{"formula": "Fe2P (P-62m, Fe2P type)", "source": "lab-measured", "density [g/cm³]": 6.77}
{"formula": "UBe13", "source": "lab-measured", "density [g/cm³]": 4.373}
{"formula": "AgIn5S8 (spinel, directly measured, not X-ray)", "source": "lab-measured", "density [g/cm³]": 4.85}
{"formula": "SmF3 (Pnma, YF3 type, after shock compression)", "source": "lab-measured", "density [g/cm³]": 6.64}